Values from experiment

Experiments find that Ti3SiC2 (MAX phase, residual resistivity ratio 8.33, 300 K) has a resistivity of 22 μΩ cm. Experiments find that Mo2C (P63/mmc, polycrystal, hexagonal close-packed L'3, 300 K) has a resistivity of 133 μΩ cm. Experiments find that Al (cable conductor grade, 293 K) has a resistivity of 2.8264 μΩ cm. Experiment gives Ag (foil, RRR about 85, 293 K) a resistivity of 1.61 μΩ cm. Experiments find that FeGe (P213, film, B20, epitaxial (111) film, thickness above 30 nm, approximate, 300 K) has a resistivity of 300 μΩ cm. Experiment gives Co (polycrystal, 1473.2 K) a resistivity of 88.5 μΩ cm. Experiments find that YBa2Cu3O7 (along c, 300 K) has a resistivity of 5000 μΩ cm. Experiments find that NbN0.95 (300 K) has a resistivity of 65 μΩ cm. Experiments find that Pd (298 K) has a resistivity of 10.9 μΩ cm. Experiments find that Mg (polycrystal, random orientation) has a resistivity of 4.4 μΩ cm. Experiment gives Os (ideal part, residual resistivity subtracted, 1300 K) a resistivity of 38 μΩ cm. Experiment gives Ag (electrical conductivity, 298 K) a resistivity of 1.47 μΩ cm.